formula	hyperfine field (experimental) [kOe]
Fe5Ge3 (P63/mmc, B8_2, 2c site, for Fe, 4.2 K)	265
Fe (dilute implanted impurity, substitutional site (131I source), for Xe)	1540